Experimental results

Researchers measured Co (1000 K) and found that its Seebeck coefficient is -35.9 μV/K. Researchers measured Ba8Ga16Sn30 (1e+19 carriers per cm³, type I clathrate, n-type, approximate typical value, 300 K) and found that its Seebeck coefficient is -300 μV/K. Researchers measured Pt (300 K) and found that its Seebeck coefficient is -4.9 μV/K. Researchers measured Al (273 K) and found that its Seebeck coefficient is -1.7 μV/K. Researchers measured Tl (100 K) and found that its Seebeck coefficient is 0.6 μV/K. When Cr3Ge is measured, the Seebeck coefficient is 10.9 μV/K. When Pd (173 K) is measured, the Seebeck coefficient is -3.16 μV/K. When Na0.01Sn0.99Se (polycrystal, 1e+19 carriers per cm³, p-type, perpendicular to pressing direction, 823 K) is measured, the Seebeck coefficient is 311.1 μV/K.